{"formula": "Mn2(OH)(AsO4) (Pnnm, eveite)", "source": "measured", "density [g/cm³]": 3.8}
{"formula": "NaBePO4 (beryllonite, specific gravity)", "source": "measured", "density [g/cm³]": 2.9}
{"formula": "KCl (sylvite, printed as specific gravity of mineral)", "source": "measured", "density [g/cm³]": 2}
{"formula": "ZnAl2O4 (Fd-3m, spinel, calculated from X-ray cell)", "source": "measured", "density [g/cm³]": 4.6}
{"formula": "TiVNbMoTaW (bcc)", "source": "measured", "density [g/cm³]": 11}
{"formula": "FeS2 (Pa-3, pyrite, given as specific gravity)", "source": "measured", "density [g/cm³]": 5}
{"formula": "EuSi2 (tetragonal, theoretical density)", "source": "measured", "density [g/cm³]": 5.5}
{"formula": "Na2Mg(SO4)2(H2O)4 (bloedite)", "source": "measured", "density [g/cm³]": 2.2}